ZrAl2 was studied experimentally, and its density equals 4.561 g/cm³.

As measured, CaCO3 (aragonite, specific gravity of mineral) is found to have a density of 2.95 g/cm³.

(SiO2)3H2O (silhydrite, calculated from unit cell) was studied experimentally, and its density equals 2.116 g/cm³.

TiAl (ordered) was studied experimentally, and its density equals 3.83 g/cm³.

K2Sn2O3 (R-3m, rhombohedral) was studied experimentally, and its density equals 3.98 g/cm³.

As measured, Bi5Cu3S9 (C2/m, X-ray density) is found to have a density of 6.58 g/cm³.

As measured, CsCl (initial density of shock-compression sample) is found to have a density of 3.95 g/cm³.

Ni (film, electroplated bright nickel) was studied experimentally, and its density equals 8.9 g/cm³.

NiO (given as specific gravity) was studied experimentally, and its density equals 6.8 g/cm³.

As measured, CaMg(CO3)2 (dolomite, specific gravity) is found to have a density of 2.9 g/cm³.

Pt (cubic, specific gravity of mineral) was studied experimentally, and its density equals 21.5 g/cm³.

As measured, K0.25Rb0.75Cl (Fm-3m, rock salt, 300 K) is found to have a density of 2.636 g/cm³.